{"formula": "Na4Ti2(Si4O11)2(H2O)5 (at 589 nm, penkvilksite, least principal value)", "source": "lab-measured", "refractive index": 1.637}